Reported measurements

Researchers measured Si (for Bi) and found that its activation energy of diffusion is 4.12 eV.

When CdTe (Cd saturation, for In, 873 to 1173 K) is measured, the activation energy of diffusion is 1.5 eV.

When BeO (P63mc, wurtzite, for Be, 1473 to 2073 K) is measured, the activation energy of diffusion is 2.72 eV.

When SiO2 (amorphous, for Na, 453 to 673 K) is measured, the activation energy of diffusion is 1.5 eV.

When PbS (S excess 1e18 per cm3, for S, 773 to 1023 K) is measured, the activation energy of diffusion is 1.16 eV.

Researchers measured Si (intrinsic, implanted or low-concentration predeposited source, for As) and found that its activation energy of diffusion is 4.1 eV.

When HfO2 (film, monoclinic, bulk tracer diffusion, approximate, for Zr) is measured, the activation energy of diffusion is 2.1 eV.

When GaP (from A face, for Au) is measured, the activation energy of diffusion is 2.5 eV.

When CoO (apparent activation energy, for Co) is measured, the activation energy of diffusion is 1.67 eV.

When Si (approximate value, self-diffusion, for Si) is measured, the activation energy of diffusion is 5 eV.

Researchers measured Fe (Fm-3m, γ, for Mn) and found that its activation energy of diffusion is 2.9054 eV.

When TiAl (γ, for Ti) is measured, the activation energy of diffusion is 2.6 eV.